Values from experiment

Zr0.9Fe0.1V1.9Mo0.1O7 (ceramic, cubic, 450 to 700 K) was studied experimentally, and its linear thermal expansion coefficient equals -2.21 10⁻⁶/K.

As measured, Sn (polycrystal, tetragonal, 295 K) is found to have a linear thermal expansion coefficient of 25 10⁻⁶/K.

Y2Si2O7 (γ, approximate) was studied experimentally, and its linear thermal expansion coefficient equals 4 10⁻⁶/K.

TiC (cubic) was studied experimentally, and its linear thermal expansion coefficient equals 8.6 10⁻⁶/K.

SiC (6H, along c, 1073 K) was studied experimentally, and its linear thermal expansion coefficient equals 4.68 10⁻⁶/K.

As measured, CaF2 (Fm-3m, fluorite, 231.4 K) is found to have a linear thermal expansion coefficient of 16.78 10⁻⁶/K.

Cu (polycrystal, electrolytic tough pitch, 99.94% Cu, 0.04% O, 293 to 573 K) was studied experimentally, and its linear thermal expansion coefficient equals 17.6 10⁻⁶/K.

BaTh(VO4)2 (monoclinic, along c, 298 K) was studied experimentally, and its linear thermal expansion coefficient equals 10 10⁻⁶/K.